Reported measurements

Ho2Co7B3 (at 8 T, 4.2 K) by measurement -> saturation moment per atom 1.12 μB
Ba2Mg2Fe12O22 (Y-type, 0 K) by measurement -> saturation moment per atom 0.182 μB
Fe1.6Sn (P63/mmc, NiAs type (B8)) by measurement -> saturation moment per atom 1.11 μB
La2Fe14C (applied field up to 7 T, 4.2 K) by measurement -> saturation moment per atom 1.62 μB
Gd3Fe5O12 (garnet) by measurement -> saturation moment per atom 0.8 μB
EuO (fcc) by measurement -> saturation moment per atom 3.5 μB
Tb3Fe5O12 (Ia-3d, garnet, above field-induced transitions (about 104 kOe), extrapolated to zero internal field; [001] is not the easy axis, along [001], 4.2 K) by measurement -> saturation moment per atom 0.79 μB
CoPd by measurement -> saturation moment per atom 1.16 μB
Ni (fcc, approximate value) by measurement -> saturation moment per atom 0.6 μB
Ni2MnSn (L21) by measurement -> saturation moment per atom 1.01 μB
Co (hexagonal) by measurement -> saturation moment per atom 1.73 μB
NiFe2O4 (inverse spinel, 0 K) by measurement -> saturation moment per atom 0.329 μB
Co2FeSi (Heusler) by measurement -> saturation moment per atom 1.5 μB
Co2HfGa (Fm-3m, L2_1) by measurement -> saturation moment per atom 0.135 μB
Ni0.888Au0.112 (quenched solid solution, from saturation magnetisation extrapolated to 0 K, 0 K) by measurement -> saturation moment per atom 0.5 μB
Co64V15Si5Al16 (parent, spontaneous magnetization, 6 K) by measurement -> saturation moment per atom 0.32 μB
MnB by measurement -> saturation moment per atom 0.96 μB
Fe (film, bct, 0.8 nm film on MgO(001), Au capped, 40 K) by measurement -> saturation moment per atom 2.2 μB
Co (γ) by measurement -> saturation moment per atom 1.74 μB
Co (extrapolated to 0 K) by measurement -> saturation moment per atom 1.715 μB
ErFe2Ni2B (in 8 T, 4.2 K) by measurement -> saturation moment per atom 0.647 μB
Fe0.65Ni0.35 (spin moment, average per atom, disordered Invar alloy, 0 K) by measurement -> saturation moment per atom 1.7 μB
SmCo4B (P6/mmm) by measurement -> saturation moment per atom 0.527 μB
Fe0.5Ni0.5 (disordered, 300 K) by measurement -> saturation moment per atom 1.56 μB